[measured] MnAl2Si2O6(OH)4 (carpholite, specific gravity, rounded): density = 3 g/cm³